formula, source, refractive index
"SiO2 (amorphous, film, PECVD from SiH4+O2 at 300 C, may contain hydrogen)", measured, 1.46
"KAu(CN)2 (at 589 nm, middle principal value)", measured, 1.6005
"Al2Be3Si6O18 (at 589 nm, beryl, synthetic emerald)", measured, 1.57
"TiO2 (P42/mnm, at 589 nm, rutile, single value for anisotropic crystal)", measured, 2.712
"EuSO4 (Pnma, at 589 nm, BaSO4 type, greatest principal value)", measured, 1.67
"BaBe2(PO4)2 (P6/mmm, at 589 nm, minjiangite, along c)", measured, 1.602
GaP (extrapolated to infinite wavelength), measured, 3.08
"(NH4)2Zn(SO4)2(H2O)6 (P21/c, at 589 nm, middle principal value)", measured, 1.4934
"LiNdP4O12 (C2/c, at 632.8 nm, approximate)", measured, 1.58
"LiF (at 760.8 nm, 293 K)", measured, 1.3893
"LiAlSi2O6 (at 589 nm, spodumene, middle principal value)", measured, 1.666
"KBr (at 340 nm, 293 K)", measured, 1.6172
"SiO2 (amorphous, at 1529.52 nm, glass)", measured, 1.4443
"TiO2 (I41/amd, powder, anatase, typical pigment, average index)", measured, 2.55
"Ca(OH)2 (P-3m1, at 589 nm, portlandite, in the basal plane)", measured, 1.574
"PbSO4 (at 589 nm, least principal value, 298 K)", measured, 1.877